Reported measurements

LiNi0.75Co0.15Mn0.1O2 (R-3m, Ni on Li 3b site, site average, for Ni-O) was studied experimentally, and its bond length equals 2.1103 Å. K2Se (antifluorite, for K-Se) was studied experimentally, and its bond length equals 3.324 Å. NdAl3(BO3)4 (R32, B(2)-O(2), for B-O) was studied experimentally, and its bond length equals 1.429 Å. As measured, NH4MnCl3 (Pnma, low-temperature orthorhombic distorted perovskite, for N-H, 4.2 K) is found to have a bond length of 1.03 Å. Cu3PS2.36Se1.64 (Cu1 to mixed chalcogen site 2, for Cu-(S,Se)) was studied experimentally, and its bond length equals 2.335 Å. As measured, Cr3B4 (Immm, orthorhombic Cr3B4 type, for Cr-B) is found to have a bond length of 2.17 Å. As measured, Ce7Rh3 (P63mc, Th7Fe3 type, minimum Ce-Ce spacing, for Ce-Ce) is found to have a bond length of 3.47 Å. As measured, PaBr5 (P21/c, β, shortest of five Pa-Br distances, for Pa-Br) is found to have a bond length of 2.54 Å. TiCl2 (CdX2 type, for Ti-Cl) was studied experimentally, and its bond length equals 2.499 Å. As measured, KIrO3 (Pn-3, KSbO3 type, for Ir-O) is found to have a bond length of 1.91 Å. As measured, CaH2 (distorted PbCl2 type, seven nearest H; two more at 285 pm, for Ca-H) is found to have a bond length of 2.32 Å. As measured, Ag5SbS4 (stephanite, for Sb-S) is found to have a bond length of 2.47 Å. La0.7Sr0.3Mn0.9Ni0.1O3 (R-3c, for Mn-O, 298 K) was studied experimentally, and its bond length equals 1.9506 Å. Cs2S6 (5th bond along S6 chain, for S-S) was studied experimentally, and its bond length equals 2.03 Å. As measured, ZrCl2 (CdX2 type, for Zr-Cl) is found to have a bond length of 2.6 Å. ZrSe3 (P21/m, ZrSe3 type, variant A, intrachain chalcogen pair, for Se-Se) was studied experimentally, and its bond length equals 2.344 Å.